## Se (trigonal)
Experimental results
static permittivity: 8.5

## AgNO3 (at 3 MHz)
Experimental results
static permittivity: 9

## LiH3(SeO3)2 (epsilon11 component, 298 K)
Experimental results
static permittivity: 13

## Be3Al2Si6O18 (beryl, in the basal plane)
Experimental results
static permittivity: 7.6

## Yb2O3 (298 K)
Experimental results
static permittivity: 11.8

## NiO
Experimental results
static permittivity: 12.6

## Pb0.85Sr0.15(Zr0.53Ti0.47)O3 (ceramic, eps33 at constant stress, poled ceramic, 298 K)
Experimental results
static permittivity: 1260

## KBr (cubic, 10^2 to 10^10 Hz, 298 K)
Experimental results
static permittivity: 4.9

## Ca0.7La0.15Nd0.15Ti0.7Ga0.15Al0.15O3 (ceramic, at 8 GHz)
Experimental results
static permittivity: 45.2

## Hg0.8Cd0.2Te (F-43m, zincblende, 300 K)
Experimental results
static permittivity: 18.5

## CdS (hexagonal, along c, 298 K)
Experimental results
static permittivity: 10.33

## PbTe (Fm-3m, rock salt)
Experimental results
static permittivity: 414

## ZnO (Z-cut longitudinal-wave transducer plate, along c)
Experimental results
static permittivity: 8.84

## Sm2BaCu0.995Co0.005O5 (at 10 GHz)
Experimental results
static permittivity: 16.1

## SiO2 (amorphous, film, thermal oxide grown on SiC)
Experimental results
static permittivity: 3.51

## LiTaO3
Experimental results
static permittivity: 41

## ZnSe
Experimental results
static permittivity: 8.8

## CaTi0.3(Al0.5Nb0.5)0.7O3 (ceramic, at 7 GHz)
Experimental results
static permittivity: 36.8

## H2O (P63/mmc, ice Ih, 223.15 K)
Experimental results
static permittivity: 115

## Ca(Pr0.5Ta0.5)O3 (ceramic, perovskite, microwave frequency)
Experimental results
static permittivity: 24

## MgWO4 (ceramic, microwave, sintered at 1050 C)
Experimental results
static permittivity: 13.5

## Ta2O5 (film, sol-gel film, at 1 MHz)
Experimental results
static permittivity: 20

## BaZr0.35Ti0.65O3 (film, perovskite, at 100 kHz, zero field, polycrystalline film on Pt/Ti/SiO2/Si, 293 K)
Experimental results
static permittivity: 419

## Sr3Ce2Ti6O19 (ceramic, microwave frequency)
Experimental results
static permittivity: 123

## Nd2BaZnO5 (ceramic, at 8.9 GHz)
Experimental results
static permittivity: 22.6

## LiGaO2 (constant stress, along b)
Experimental results
static permittivity: 6.18

## BaTiO3 (ceramic, poled, free, along poling axis)
Experimental results
static permittivity: 1700

## CaSO4(H2O)2 (gypsum, radio frequencies, natural mineral, along c)
Experimental results
static permittivity: 5.4

## Pb0.475Ca0.475Nd0.05Fe0.5Nb0.5O3 (ceramic, microwave)
Experimental results
static permittivity: 100

## K0.47Na0.53NbO3 ([001]C-poled, free (constant stress), 1 kHz, along c)
Experimental results
static permittivity: 540

## Y2O3 (film, grown by PLD)
Experimental results
static permittivity: 15

## SrTiO3 (Pm-3m, cubic perovskite, at 1 kHz, 298 K)
Experimental results
static permittivity: 370